{"formula": "V (200 K)", "source": "measured", "Seebeck coefficient [μV/K]": 0.72}
{"formula": "CeS", "source": "measured", "Seebeck coefficient [μV/K]": 10}
{"formula": "CeB6 (Pm-3m, CaB6 type)", "source": "measured", "Seebeck coefficient [μV/K]": 2.8}
{"formula": "Cu (373 K)", "source": "measured", "Seebeck coefficient [μV/K]": 2.23}
{"formula": "SnSe (polycrystal, 4.5e+20 carriers per cm³, n-type, 3% Sb-doped, sintered nanostructured, 823 K)", "source": "measured", "Seebeck coefficient [μV/K]": -105.1}
{"formula": "NaCo2O4 (300 K)", "source": "measured", "Seebeck coefficient [μV/K]": 100}
{"formula": "CeFe2Co2Sb12 (Im-3, polycrystal, 6.5e+20 carriers per cm³, filled skutterudite, p-type, nominal Ce content, 298 K)", "source": "measured", "Seebeck coefficient [μV/K]": 125}
{"formula": "Rh (older Pb reference scale, 300 K)", "source": "measured", "Seebeck coefficient [μV/K]": 1.3}
{"formula": "V (older Pb reference scale, 273 K)", "source": "measured", "Seebeck coefficient [μV/K]": 0.13}
{"formula": "Ni3Al (polycrystal, annealed, residual resistivity 1.64 uohm cm, 300 K)", "source": "measured", "Seebeck coefficient [μV/K]": 5.7}
{"formula": "Pb", "source": "measured", "Seebeck coefficient [μV/K]": -1.1}
{"formula": "CuAlO2 (film, 1.2e+18 carriers per cm³, p-type, DC sputtered, 90 min oxygen anneal, 298 K)", "source": "measured", "Seebeck coefficient [μV/K]": 230}